Laboratory data

Sr0.73CuO2 (long-range 3D order below about 10 K) | experimental | magnetic order antiferromagnetic
La0.99Bi0.01MnO3 | experimental | magnetic order ferromagnetic
Fe5Ge3 (P63/mmc, B8_2) | experimental | magnetic order ferromagnetic
USbSe (P4/nmm, PbFCl type) | experimental | magnetic order ferromagnetic
YbFe6Ge6 (P6/mmm, HfFe6Ge6 type, Fe sublattice; Yb moments not ordered above 5 K) | experimental | magnetic order antiferromagnetic
Fe3W3N (η-carbide type) | experimental | magnetic order ferromagnetic
PrCo2Si2 (I4/mmm, ThCr2Si2 type, collinear, low temperature) | experimental | magnetic order antiferromagnetic
LiFePO4 (Pnma, olivine, collinear spins along b-axis) | experimental | magnetic order antiferromagnetic
Mn0.33NbS2 (P6322, 4.2 K) | experimental | magnetic order ferromagnetic
SrRuO3 (itinerant, metallic) | experimental | magnetic order ferromagnetic
Bi0.5Pb0.5Mn0.5Ti0.5O3 (cubic perovskite) | experimental | magnetic order ferromagnetic
ZnFe2O4 (Fd-3m, spinel, normal spinel) | experimental | magnetic order antiferromagnetic